Task: give the experimental result for ZrSiO4 (zircon (high)).
Answer: density 4.7 g/cm³

Task: give the experimental result for Al6Si2O13 (mullite, theoretical (fully dense)).
Answer: density 3.2 g/cm³

Q: What density has been measured for FeCr2O4 (293 K)?
A: 4.97 g/cm³.

Q: What density has been measured for Hg (β (tetragonal), calculated from lattice constants, 72 K)?
A: 14.77 g/cm³.

Task: give the experimental result for C (Fd-3m, diamond, X-ray density from cell).
Answer: density 3.515 g/cm³

Q: What density has been measured for C (diamond, chemical vapor deposited)?
A: 3.5 g/cm³.

Q: What density has been measured for HoCr3S6 (orthorhombic)?
A: 4.651 g/cm³.

Q: What density has been measured for KBr (298 K)?
A: 2.7505 g/cm³.

Q: What density has been measured for K2Sn3S7 (orthorhombic subcell)?
A: 2.729 g/cm³.

Task: give the experimental result for Pb5(AsO4)3Cl (mimetite).
Answer: density 7.17 g/cm³

Q: What density has been measured for FeSi (P213, FeSi type (B20))?
A: 6.16 g/cm³.

Q: What density has been measured for Al2O3 (R-3c, corundum, specific gravity)?
A: 4.02 g/cm³.

Task: give the experimental result for Tb (298 K).
Answer: density 8.27 g/cm³

Task: give the experimental result for Be (wire, 298 K).
Answer: density 1.85 g/cm³

Task: give the experimental result for KAlSi3O8 (adularia, natural, 90.5 mol% Or, 8.3% Ab).
Answer: density 2.5661 g/cm³

Task: give the experimental result for Co(NH3)5Cl3 (298 K).
Answer: density 1.819 g/cm³